Values from experiment

Experiments find that Pb2Mn2Si2O9 (kentrolite, synthetic) has a unit cell of a = 6.98 Å, b = 11.04 Å, c = 9.96 Å.
Experiments find that Na(ClO3)0.15(BrO3)0.85 (303 K) has a unit cell of a = 6.693 Å.
Experiments find that Cu5FeS4 (Fm-3m, high-temperature bornite, quenched) has a unit cell of a = 5.5 Å.
Experiment gives Ag17.6Pb12.8Sb38.1As11.5S96 (arsenquatrandorite) a unit cell of a = 19.057 Å, b = 17.039 Å, c = 12.911 Å.
Experiment gives SrAl12O19 (P63/mmc, magnetoplumbite) a unit cell of a = 5.562 Å, c = 21.972 Å.
Experiment gives HgNH2Cl (powder) a unit cell of a = 5.167 Å, b = 4.357 Å, c = 6.69 Å.
Experiments find that Al13Co4 (monoclinic Al13Os4 type) has a unit cell of a = 17.11 Å, b = 4.1 Å.
Experiments find that Ni2P (C22) has a unit cell of a = 5.88 Å, c = 3.36 Å.
Experiments find that GdB66 (Fm-3c, YB66 type, boron-rich sample) has a unit cell of a = 23.474 Å.
Experiments find that NiAl0.45Fe1.55O4 (spinel) has a unit cell of a = 8.28 Å.
Experiments find that Eu2GeS4 (monoclinic) has a unit cell of c = 6.672 Å.
Experiments find that PbS (cubic) has a unit cell of a = 5.929 Å.
Experiment gives Ge2Ni7Zn6 (Fd-3m, filled Ni2Ti type) a unit cell of a = 11.469 Å.
Experiments find that Al8Cu4Dy (I4/mmm, Mn12Th type) has a unit cell of a = 8.725 Å, c = 5.137 Å.
Experiment gives ErZn (Pm-3m, CsCl type) a unit cell of a = 3.531 Å.
Experiments find that CsTaGeS5 (triclinic) has a unit cell of a = 7.012 Å, b = 7.202 Å, c = 9.267 Å.
Experiments find that Ti (Im-3m, β (bcc), above 900 °C) has a unit cell of a = 3.307 Å.
Experiment gives Pr12O22 (triclinic, fluorite-related subcell) a unit cell of a = 5.466 Å, b = 5.466 Å, c = 5.465 Å.
Experiments find that La10Si5FeO26.5 (P63/m, apatite) has a unit cell of a = 9.743 Å, c = 7.229 Å.
Experiment gives UNiRu (Fd-3m, MgCu2 type) a unit cell of a = 7.227 Å.
Experiment gives EuNd2S4 (I-43d, Th3P4 type) a unit cell of a = 8.599 Å.
Experiment gives Ba0.47Sr0.53TiO3 (film, perovskite, out-of-plane, film on SrRuO3/MgO(100)) a unit cell of a = 3.966 Å.
Experiment gives Na0.74Ca0.22K0.04Al1.22Si2.78O8 (oligoclase) a unit cell of a = 8.169 Å, b = 12.836 Å, c = 7.134 Å.
Experiment gives AgTlPbAs2S5 (hatchite, triclinic) a unit cell of a = 9.22 Å.
Experiments find that Sr3Fe2O7 (I4/mmm, ceramic, n = 2 Ruddlesden-Popper, oxygen-deficient (7-delta), in N2, 1173 K) has a unit cell of a = 3.942 Å, c = 20.303 Å.
Experiment gives Te (hexagonal (trigonal symmetry)) a unit cell of a = 4.45 Å, c = 5.91 Å.
Experiment gives TlS (I4/mcm, synthetic) a unit cell of a = 7.787 Å, c = 6.807 Å.
Experiments find that ZnTe (F-43m, zincblende, 300 K) has a unit cell of a = 6.1 Å.
Experiments find that MgSO4(Na2SO4)3 (vanthoffite, monoclinic) has a unit cell of a = 9.797 Å, b = 9.217 Å, c = 8.199 Å.
Experiments find that ZrS2 (octahedral) has a unit cell of a = 3.662 Å, c = 5.813 Å.
Experiment gives Tl2Ba2CaCu2O8 (Tl-2212) a unit cell of c = 29.3 Å.
Experiment gives Cr7Se8 (monoclinic, F2/m setting) a unit cell of a = 12.67 Å, b = 7.37 Å, c = 11.98 Å.